Experiments find that Si (acceptor, optical ionisation energy, for In) has a defect level above the valence band of 156.9 meV.
Experiment gives ZnSe (acceptor, 1s ground state, Na on Zn site, for Na) a defect level above the valence band of 102 meV.
Experiment gives SiC (P63mc, 4H, acceptor, hexagonal site, approximate, for B) a defect level above the valence band of 655 meV.
Experiments find that GaAs (acceptor, one of three levels, for Cu) has a defect level above the valence band of 140 meV.